{"formula": "Ti0.9904Fe0.0096 (α^m (martensite), as-cast)", "source": "measured", "superconducting temperature [K]": 2.7}
{"formula": "YBa2Cu3O7 (film, midpoint, film on SrTiO3)", "source": "measured", "superconducting temperature [K]": 89}
{"formula": "La (β, zero field, approximate)", "source": "measured", "superconducting temperature [K]": 5.95}
{"formula": "La (approximate value)", "source": "measured", "superconducting temperature [K]": 6}
{"formula": "Al5Nb44Ti15V5Zr31 (bcc)", "source": "measured", "superconducting temperature [K]": 6.98}
{"formula": "Ga (film, formed at low temperature, structure uncertain)", "source": "measured", "superconducting temperature [K]": 8.4}
{"formula": "TaC (face-centred cubic)", "source": "measured", "superconducting temperature [K]": 10}
{"formula": "NbS2", "source": "measured", "superconducting temperature [K]": 6.2}
{"formula": "ErRh4B4 (tetragonal)", "source": "measured", "superconducting temperature [K]": 8.7}
{"formula": "Pb2Y0.5Ca0.5Sr2Cu3O8 (ceramic, onset; glass crystallized at 660 C in argon; oxygen content nominal)", "source": "measured", "superconducting temperature [K]": 80}
{"formula": "V3Si0.46Ga0.54 (Pm-3n, Cr3Si type)", "source": "measured", "superconducting temperature [K]": 7.4}
{"formula": "Ir3Lu7 (P63mc, D10_2)", "source": "measured", "superconducting temperature [K]": 0.72}
{"formula": "Rb1.5K1.5C60 (powder, fcc, nominal composition)", "source": "measured", "superconducting temperature [K]": 25.1}
{"formula": "Nb0.70Ti0.30N0.85C0.002 (Fm-3m, B1 (NaCl), onset; metal ratio nominal, N and C contents analysed)", "source": "measured", "superconducting temperature [K]": 17}
{"formula": "TlBa2CaCu2O7 (Tl-1212, self-flux grown, nominal oxygen content)", "source": "measured", "superconducting temperature [K]": 103}
{"formula": "PbMo6S8 (Chevrel phase, homogeneous samples)", "source": "measured", "superconducting temperature [K]": 14.6}